composition, source, elastic constant C12 [GPa]
Al (fcc), experimental, 61
"SiC (P63mc, 6H, 300 K)", experimental, 111
"AlPO4 (berlinite, constant electric field, 298 K)", experimental, 7.2
"Al2O3 (trigonal, adiabatic, 298 K)", experimental, 164
LiNbO3 (constant electric field), experimental, 53
Fe (298 K), experimental, 141
"CaO (lime, 298 K)", experimental, 60
HgTe (cubic), experimental, 36.6